Experimental results

Q: What reflectance has been measured for FeAs2 (at 420 nm, löllingite, maximum)?
A: 56 %.

Q: What reflectance has been measured for Al (film, at 10000 nm, evaporated film, composite data from Kramers-Kronig analysis of reflectance, 298 K)?
A: 98.8 %.

Task: give the experimental result for As (Cmce, at 640 nm, arsenolamprite, R1, natural mineral).
Answer: reflectance 43 %

Task: give the experimental result for Ni3Bi2S2 (at 650 nm, parkerite, in air, polished section, maximum (Rg) vibration direction).
Answer: reflectance 49 %

Task: give the experimental result for Cu2Pd3Se4 (P21/c, at 589 nm, jagueite, R1, in air).
Answer: reflectance 44.6 %

Task: give the experimental result for Ag (at 600 nm).
Answer: reflectance 92.4 %

Task: give the experimental result for Pt (film, at 4649 nm).
Answer: reflectance 88.5 %

Task: give the experimental result for Ag4SeS (at 640 nm, aguilarite, natural mineral).
Answer: reflectance 29.3 %

Q: What reflectance has been measured for Pb13CuSb7S24 (Pmn21, at 640 nm, R1 of bireflectance pair, polished section)?
A: 38.5 %.

Q: What reflectance has been measured for FeAl2 (at 515 nm)?
A: 46.7 %.

Task: give the experimental result for Au (film, at 650 nm, coated plane mirror, directional-hemispherical).
Answer: reflectance 96 %

Task: give the experimental result for As2S3 (P21/c, at 400 nm, orpiment, R1, lower polarised reflectance).
Answer: reflectance 29.8 %